composition	linear thermal expansion coefficient (measured) [10⁻⁶/K]
C (Fd-3m, diamond, 300 K)	1.02
Al2TiO5 (along b, 293 to 793 K)	10.3